Experimental results

## Fe80B20 (amorphous)
Lab-measured results
Curie temperature: 647 K

## La0.60Gd0.05Sr0.35MnO3
Lab-measured results
Curie temperature: 320 K

## Ce4Sb3 (I-43d, Th3P4 type)
Lab-measured results
Curie temperature: 3.9 K

## NiTiF6(H2O)6 (R-3)
Lab-measured results
Curie temperature: 0.14 K

## Dy0.36Er0.24Gd0.4Co2 (F-43m, polycrystal, cubic C15 superstructure, upper of two magnetic transitions)
Lab-measured results
Curie temperature: 264 K

## GdFe10V2 (I4/mmm, ThMn12 type)
Lab-measured results
Curie temperature: 616 K

## Ni
Lab-measured results
Curie temperature: 626 K

## CuFe1.8Ga0.2O4 (slowly cooled)
Lab-measured results
Curie temperature: 681 K

## Cr2Te3
Lab-measured results
Curie temperature: 182 K

## MnCr2O4 (Fd-3m, spinel)
Lab-measured results
Curie temperature: 42 K

## La0.5Ba0.5CoO3 (R-3c, ceramic)
Lab-measured results
Curie temperature: 219 K

## LaFe11.7Si1.3 (Fm-3c, NaZn13 type, first-order transition, on heating)
Lab-measured results
Curie temperature: 188 K

## FePt (P4/mmm, film, L10, pure FePt film)
Lab-measured results
Curie temperature: 733 K

## La0.6Y0.07Ca0.33MnO3 (polycrystal, perovskite, coincides with insulator-metal transition)
Lab-measured results
Curie temperature: 160 K

## Fe76Pd4B20 (amorphous)
Lab-measured results
Curie temperature: 753 K

## Cr0.3CuRh1.7Se4 (spinel)
Lab-measured results
Curie temperature: 80 K

## UAs0.92Se0.08
Lab-measured results
Curie temperature: 184 K

## Mn2.97Co0.03GaC (Pm-3m, ceramic, cubic perovskite, approximate, from kink in resistivity)
Lab-measured results
Curie temperature: 248 K

## CrBe12
Lab-measured results
Curie temperature: 50 K

## Y2Fe14B
Lab-measured results
Curie temperature: 565 K

## Cu2MnIn (Fm-3m, Cu2AlMn type (L21))
Lab-measured results
Curie temperature: 560 K

## La0.7Pb0.3MnO3 (perovskite)
Lab-measured results
Curie temperature: 358 K

## Ca2FeMoO6 (powder)
Lab-measured results
Curie temperature: 350 K

## Sr2CrMoO6 (perovskite)
Lab-measured results
Curie temperature: 420 K